CsH2PO3(H3PO3) (β, mean over the coordination polyhedron, for Cs-O) by measurement -> bond length 3.31 Å
Ti (Im-3m, β (bcc), for Ti-Ti) by measurement -> bond length 2.85 Å
ZrS2 (P-3m1, CdI2 type, for Zr-S) by measurement -> bond length 2.58 Å
Ge (diamond, for Ge-Ge) by measurement -> bond length 2.44 Å
MnP4 (triclinic 2-layer (2L), average over the six metal-P bonds, for Mn-P) by measurement -> bond length 2.273 Å
SrPd3O4 (Pm-3n, NaPt3O4 type, for Pd-Pd) by measurement -> bond length 2.913 Å
Fe2.4C (ε, octahedral coordination, for Fe-Fe) by measurement -> bond length 2.73 Å
CeTe (Fm-3m, NaCl type (B1), for Ce-Te) by measurement -> bond length 3.18 Å